Experimental results

In the laboratory, KGd(WO4)2 (C2/c, monoclinic) shows a density of 7.3 g/cm³. According to lab measurements, Sb (rhombohedral, 293 K) has a density of 6.7 g/cm³. According to lab measurements, HgS (F-43m, sphalerite, 298 K) has a density of 7.7 g/cm³. In the laboratory, Ca3Fe2(SiO4)3 (garnet, demantoid gem variety, specific gravity) shows a density of 3.8 g/cm³.